Reported measurements

composition & method & thermal conductivity [W/(m K)] \\
\hline
Si (amorphous, film, electron-beam evaporated, 130 nm thick, 300 K) & experiment & 2.2 \\
PbTe (6e+18 carriers per cm³, n-type, 77 K) & experiment & 8 \\
Ag9TlTe5 & experiment & 0.22 \\
Al2O3 (ceramic, α, 99.5% alumina ceramic, density 3.90 g/cm3, 293 K) & experiment & 29.2 \\
C (graphite, highly oriented pyrolytic graphite, in the basal plane) & experiment & 1700 \\
S (amorphous, contains a little crystalline sulfur, 173 K) & experiment & 0.173 \\
BeO (ceramic, 99.6% pure, 298 K) & experiment & 250 \\
TiC (1673 K) & experiment & 42.7 \\
(BiS)1.2(TiS2)2 (ceramic, misfit layer, lattice part, n-type, spark plasma sintered, 700 K) & experiment & 0.3 \\
C (graphite, room temperature or 0-100 C mean) & experiment & 142 \\
Au (873 K) & experiment & 286 \\
GaN (film, cross-plane, 1065 nm layer in multilayer on Si, reduced by size effect, 300 K) & experiment & 220 \\
AlN (oxygen 1-5e20 cm-3, 300 K) & experiment & 200 \\
Au0.863Ag0.137 (293 K) & experiment & 147 \\
CrSi (1700 K) & experiment & 23.1 \\
Al2O3 (ceramic, sintered, 3-7% porosity, 1273 K) & experiment & 5.86 \\
BeO (1073 K) & experiment & 27.005 \\
Ag (purity above 99.98%, 273.15 K) & experiment & 418.68 \\
Mo (293 K) & experiment & 122.8 \\
Pd (solid at melting point, 1828 K) & experiment & 99 \\
Re (polycrystal, hcp, 300 K) & experiment & 49 \\
Pd (1000 K) & experiment & 94.2 \\
C (Fd-3m, diamond, natural diamond, 73 K) & experiment & 5500 \\
Ag6.5Sb6.5Ge37Te50 (cubic, 750 K) & experiment & 1.6 \\
Li0.5Fe2.5O4 (inverse spinel, approximate, 298 K) & experiment & 6.28 \\
SiO2 (polycrystal, quartz, 298 K) & experiment & 7.1 \\
Zn (273 to 373 K) & experiment & 126 \\
Be (hcp) & experiment & 194 \\
SiC (ceramic, mirror substrate material) & experiment & 165 \\
Ag (99.999% pure, annealed, 80 K) & experiment & 420 \\
Bi2Se3 (R-3m, tetradymite, 300 K) & experiment & 3 \\
Cr (100 K) & experiment & 159 \\